When Na3VO4(H2O)10 (at 589 nm, in the basal plane, 298 K) is measured, the refractive index is 1.5.
Researchers measured SrCl2(H2O)6 (P321, at 589 nm, trigonal, in the basal plane) and found that its refractive index is 1.5.
When CaSiGeAl2O8 (at 589 nm, greatest principal value) is measured, the refractive index is 1.6.
Researchers measured K2H(IO3)2Cl (at 1064 nm, least principal value) and found that its refractive index is 1.7.